By experiment, one obtains for GaSb (298 K) a formation enthalpy of -42 kJ/mol. Measurements on PbI2 yield a formation enthalpy of -167 kJ/mol. By experiment, one obtains for CaO a formation enthalpy of -640 kJ/mol. By experiment, one obtains for Mg2SiO4 (Pnma, forsterite, 298 K) a formation enthalpy of -2180 kJ/mol.